Researchers measured BiSCl (298 K) and found that its unit cell is a = 7.7 Å, c = 4.02 Å.
Researchers measured PrNiO3 (powder, orthorhombic perovskite, 473 K) and found that its unit cell is a = 5.429 Å, b = 5.385 Å, c = 7.636 Å.